Laboratory data

formula & method & bond length [Å] \\
\hline
BaSrFe4O8 (P-31m, powder, BaCaFe4O8 type, for Sr-O) & experiment & 2.6 \\
ZnTe (tetrahedrally coordinated structure, for Zn-Te) & experiment & 2.6 \\